{"formula": "HgBa2Ca2Cu3O8 (oxygen excess, O8+delta)", "source": "experimental", "superconducting temperature [K]": 134}